Reported measurements

composition, source, core-level binding energy [eV]
"Mn2Bi2Te5 (3d5/2, for Te)", measured, 572.36
"YPtAl (Pnma, TiNiSi type, Pt 4f7/2, for Pt)", measured, 70.4
"CuO (film, 2p3/2, surface layer, annealed at 673 K, for Cu)", measured, 933.7
"Mg (2s, for Mg)", measured, 89
"Ca5(PO4)3F (fluorapatite, 1s, for F)", measured, 684.3
"Pb2P2S6 (4f7/2, C 1s at 285.0 eV, for Pb)", measured, 138.2
"CsCl (3p3/2, for Cs)", measured, 996.6
"Mg (2p, for Mg)", measured, 49.6